Values from experiment

Experiments find that Ca(UO2)2(PO4)2(H2O)10 (I4/mmm, autunite) has a unit cell of a = 7 Å, c = 20.67 Å.
Experiment gives LiSc(WO4)2 a unit cell of a = 9.6 Å, b = 11.62 Å, c = 4.97 Å.
Experiment gives B12P2 (rhombohedral) a unit cell of a = 5.99 Å, c = 11.84 Å.
Experiments find that Ba2ZnUO6 (cubic ordered perovskite, cubic or slightly distorted cubic) has a unit cell of a = 8.4 Å.
Experiment gives Cu6BaGe2S8 (orthorhombic) a unit cell of a = 6.12 Å, b = 12.08 Å, c = 17.61 Å.
Experiments find that RbBe2BO3F2 (R32) has a unit cell of a = 4.43 Å, c = 19.76 Å.
Experiments find that TiAs2 (TiAs2 type) has a unit cell of c = 3.48 Å.
Experiments find that Rb2KC60 (powder, fcc, nominal composition, sample 1) has a unit cell of a = 14.34 Å.
Experiments find that Pr (P63/mmc, α (hcp), 99.4% pure, 291 K) has a unit cell of a = 3.66 Å.
Experiment gives MgAl2O4 (Fd-3m, spinel) a unit cell of a = 8.1 Å.
Experiments find that Na2ThF6 (Fm-3m, α) has a unit cell of a = 5.69 Å.
Experiment gives Bi2Sr2Ca5Cu6O16 (film, Bi-2256) a unit cell of c = 56.35 Å.
Experiment gives Cs3TbF7 (cubic) a unit cell of a = 9.8 Å.
Experiments find that MnPd(CN)6 (cubic Prussian Blue type) has a unit cell of a = 10.75 Å.
Experiments find that Li2PdF6 (Na2SnF6 type) has a unit cell of a = 10.09 Å, b = 4.64 Å, c = 4.63 Å.
Experiment gives TiB2 (hexagonal) a unit cell of a = 3.03 Å, c = 3.22 Å.
Experiments find that AgLa3GeS7 (hexagonal, along c) has a unit cell of c = 5.84 Å.
Experiments find that TlIO3 (R3m, trigonal) has a unit cell of a = 6.35 Å, c = 7.92 Å.
Experiments find that CdTe (β, cubic) has a unit cell of a = 6.48 Å.
Experiment gives PtPb (P63/mmc, B8_1) a unit cell of a = 4.26 Å, c = 5.47 Å.
Experiment gives LuAu2 (I4/mmm, MoSi2 type) a unit cell of a = 3.62 Å, c = 8.88 Å.
Experiments find that BaMnSnSe4 (orthorhombic) has a unit cell of a = 22.31 Å, b = 22.71 Å, c = 13.45 Å.
Experiments find that RbBrO3 (R3m) has a unit cell of a = 6.22 Å, c = 8.1 Å.
Experiments find that Ca10(PO4)6(OH)2 (monoclinic hydroxylapatite, ordered, stoichiometric; P21/b setting, gamma = 120 deg) has a unit cell of a = 9.42 Å, c = 6.88 Å.
Experiment gives SbCl4N3 a unit cell of a = 8.05 Å, b = 9.35 Å, c = 10.12 Å.
Experiments find that Ti (β) has a unit cell of a = 3.31 Å.
Experiments find that Ca3SiO5 (alite M1) has a unit cell of a = 27.87 Å, b = 7.06 Å, c = 12.26 Å.
Experiments find that Mg1.5Mn0.5Ni (Pm-3m, powder, cubic CsCl type, nanocrystalline, mechanically alloyed and annealed) has a unit cell of a = 3.14 Å.
Experiments find that Na2SO4 (thenardite, 298 K) has a unit cell of a = 9.82 Å, b = 12.3 Å, c = 5.86 Å.
Experiment gives Au9In4 (P-43m, Al4Cu9 type) a unit cell of a = 9.83 Å.
Experiment gives Th0.21Pd0.79 (Pm-3m, powder, L1_2 (Cu3Au type)) a unit cell of a = 4.12 Å.
Experiments find that UPb3 (Pm-3m, AuCu3 type) has a unit cell of a = 4.79 Å.